Experimental results

compound, source, unit cell
Mg2Si (cubic), measured, a = 6.34 Å
"WO2.95 (P-421m, tetragonal, P-42_1m)", measured, "a = 7.39 Å, c = 3.88 Å"
"Bi2Fe4O9 (powder, secondary phase, calcined at 800 C)", measured, "a = 7.89 Å, b = 8.48 Å, c = 5.99 Å"
"NiCrPO5 (I41/amd, filled lipscombite structure)", measured, "a = 5.3 Å, c = 12.09 Å"
"PbAl2S4 (tetragonal, smaller cell, a halved)", measured, "a = 5.16 Å, c = 5.96 Å"
"CdI2 (P-3m1, P-3m1 polytype with c = 20.52 A)", measured, "a = 4.24 Å, c = 20.52 Å"
"Na4Ca4Si6O18 (P3121, combeite-II)", measured, "a = 10.46 Å, c = 13.18 Å"
"Ti0.971W0.029 (α″ martensite (orthorhombic), metastable, quenched)", measured, c = 4.67 Å